What is the band gap of URuSn? It has none, as it is a metal.

It takes approximately 1.54 eV to lift an electron across the band gap of SrCdSnSe₄.

CeNi₂Sn₂ is a metallic conductor, and has no band gap.

The conduction band of Li₂SrSnS₄ lies around 3.1 eV above its valence band.